Experimental results

[lab-measured] C (Fd-3m, diamond, natural, 298 K): heat capacity = 6.25 J/(mol K)